Laboratory data

Researchers measured CuCl2 and found that its cohesive energy is 2.9 eV per atom.
When Cs2O is measured, the cohesive energy is 2.5 eV per atom.